MnB2 (low temperature, acoustic modes only convention, calorimetric) by measurement -> Debye temperature 630 K
MgAl2O4 (derived from measured elastic moduli at T, elastic, 500 K) by measurement -> Debye temperature 854 K
GaAs (F-43m, zincblende) by measurement -> Debye temperature 350 K
Sb2Te3 (rhombohedral) by measurement -> Debye temperature 179 K
La3Se4 (calorimetric) by measurement -> Debye temperature 195 K
KBr (Fm-3m, NaCl type, elastic) by measurement -> Debye temperature 170 K
KCl (from elastic constants, elastic) by measurement -> Debye temperature 224 K
Fe2O3 (from low-temperature specific heat, calorimetric) by measurement -> Debye temperature 660 K
Kr (solid, low-temperature value) by measurement -> Debye temperature 73 K
Cr (from specific heat at half the Dulong-Petit value, calorimetric) by measurement -> Debye temperature 460 K
Hg2Cl2 (tetragonal, isotropic Hill average from single-crystal elastic constants, elastic, 298 K) by measurement -> Debye temperature 108.8 K
Cu (from T-cubed law below 20 K, calorimetric) by measurement -> Debye temperature 343 K